HfMo2 is metallic, so its band gap is 0 eV. LaMo6Se8 is metallic, so its band gap is 0 eV. Mo2NiB2 is a metallic conductor, and has no band gap. For Bi2MoO6, $E_g$ = 2.7 eV. What is the band gap of Ti0.625Mo0.375? It has none, as it is a metal. For Mo6Te6I2, the band gap is zero.